Laboratory data

Experiment gives Si (diamond) a melting point of 1400 °C.
Experiment gives SO3 a melting point of 30 °C.